Experiments find that SnO2 (P42/mnm, film, at 470 nm, rutile, as-deposited sputtered film, packing density 100%) has a refractive index of 1.97. Experiment gives SiO (film, at 550 nm, fast evaporation at low pressure) a refractive index of 2. Experiment gives (NH4)2MnF5 (at 620 nm, middle principal value) a refractive index of 1.462. Experiment gives MnSO4(H2O)5 (at 589 nm, triclinic) a refractive index of 1.508. Experiment gives MgF2 (film, approximate, evaporated film, visible) a refractive index of 1.38. Experiment gives Al2O3 (R-3c, at 550 nm, α, corundum (ruby), ruby, about 0.05% Cr2O3, in the basal plane) a refractive index of 1.7759. Experiment gives (NaSiAlO4)4(H2O) (at 589 nm, orthorhombic, least principal value) a refractive index of 1.534. Experiment gives NiO (in the visible, 298 K) a refractive index of 2.33. Experiment gives PbCrO4Pb(OH)2 (at 589 nm, least principal value) a refractive index of 2.42. Experiments find that KIO4 (I41/a, at 589 nm, tetragonal, H0_4, along c) has a refractive index of 1.648. Experiment gives CsErF4 (at 589 nm, Np' of crystal grains, may not be principal index, least principal value) a refractive index of 1.442. Experiment gives P (at 589 nm, isotropic form) a refractive index of 2.1442. Experiment gives Ge (Fd-3m, at 206.6 nm, diamond) a refractive index of 1.023. Experiment gives H2O (at 535 nm, ice, along c, 269 K) a refractive index of 1.3163. Experiment gives CeO2 (film, near-infrared) a refractive index of 2.2. Experiment gives NaI (at 589 nm, cubic) a refractive index of 1.775. Experiment gives PbU7O22(H2O)12 (at 589 nm, vandendriesscheite, greatest principal value) a refractive index of 1.86. Experiment gives SiO2 (at 589.3 nm, cristobalite, 293 K) a refractive index of 1.48. Experiment gives NH4Cl (Pm-3m, at 589 nm, sal-ammoniac) a refractive index of 1.639. Experiment gives MgTh(NO3)6(H2O)8 (at 589 nm, middle principal value) a refractive index of 1.522. Experiment gives Mn(OH)2 (P-3m1, pyrochroite, red light, mineral, along c) a refractive index of 1.681. Experiments find that Ni (at 563.18 nm) has a refractive index of 1.8. Experiments find that AuInTe2 (I-42d, film, at 650 nm, chalcopyrite) has a refractive index of 3.3. Experiment gives GaAs0.6P0.4 (near band gap, long-wavelength side, 300 K) a refractive index of 3.4. Experiments find that Ca5(PO4)3(OH) (at 589 nm, apatite, in the basal plane) has a refractive index of 1.651. Experiments find that CdTe (at 2000 nm) has a refractive index of 2.67. Experiment gives ZrO2 (at 589 nm, baddeleyite) a refractive index of 2.17. Experiment gives MgF2 (at 590 nm, tetragonal, along c) a refractive index of 1.385. Experiments find that Cs4Th(NCS)8 (at 589 nm, least principal value) has a refractive index of 1.678. Experiments find that NaBr (Fm-3m, n infinity, electronic long-wavelength limit) has a refractive index of 1.615. Experiments find that InAs (at 1030 nm, 300 K) has a refractive index of 3.613. Experiments find that YVO4 (at 633 nm, tetragonal, in the basal plane) has a refractive index of 1.993.